Hf (from Tc and Debye temperature, mu* = 0.13, McMillan) | measured | electron–phonon coupling constant 0.34
Nb (amorphous, tunnelling) | measured | electron–phonon coupling constant 0.8
LiTi2O4 (spinel, from measured Tc and Debye temperature with mu* = 0.13, McMillan) | measured | electron–phonon coupling constant 0.68
TaS2 (1T, commensurate CDW phase, (001) surface, from Debye-Waller slope) | measured | electron–phonon coupling constant 0.61
Cu (film, from relaxation rate using literature mean-square phonon frequency, 298 K) | measured | electron–phonon coupling constant 0.08
Ta0.335Nb0.335Hf0.11Zr0.11Ti0.11 (McMillan) | measured | electron–phonon coupling constant 0.83
W (bulk value) | measured | electron–phonon coupling constant 0.28
In (face-centered tetragonal, tunnelling) | measured | electron–phonon coupling constant 0.83
Al (approximate) | measured | electron–phonon coupling constant 0.4
La0.72Al0.28 (amorphous, mu* = 0.13, Debye temperature estimated by scaling, McMillan) | measured | electron–phonon coupling constant 0.74
Ag0.175Zn0.825 | measured | electron–phonon coupling constant 0.29
Na (empirical, from tunnelling, Tc and specific heat) | measured | electron–phonon coupling constant 0.16